{"formula": "Al (fcc)", "source": "experimental", "thermal conductivity [W/(m K)]": 230}